Reported measurements

formula, source, formation enthalpy [kJ/mol]
CrCl2 (298 K), lab-measured, -395.2
"Fe2SiO4 (Pnma, fayalite, 298 K)", lab-measured, -1479.3
EuSe (298 K), lab-measured, -450.4
VH0.5 (283 to 413 K), lab-measured, -21
VI3 (298 K), lab-measured, -280.3
"CaF2 (Fm-3m, fluorite, 298 K)", lab-measured, -1229.3
ZrN (298 K), lab-measured, -342
MnI2(H2O)6, lab-measured, -2055
"AmOHCO3(H2O)0.5 (powder, orthorhombic, 298.15 K)", lab-measured, -1682.9
BaH2 (298 K), lab-measured, -171.1
"CaMg(CO3)2 (dolomite, cation-disordered, 298 K)", lab-measured, -2317
ZnGeAs2, lab-measured, -73.2
Na2SiO3(H2O)9 (298 K), lab-measured, -4194
NH4CO2NH2 (298 K), lab-measured, -645
ReO2 (298 K), lab-measured, -451.76
CdS (hexagonal), lab-measured, -152
SbCl3 (298 K), lab-measured, -382.11
NaBH4 (I), lab-measured, -183.3
RbWF6, lab-measured, -2236
Cu2S (298 K), lab-measured, -79
ScCl3 (298 K), lab-measured, -943.8
Be3N2 (298 K), lab-measured, -558.6
CaFe2O4 (298 K), lab-measured, -1530.9
CdSO4(H2O)2.67 (298 K), lab-measured, -1723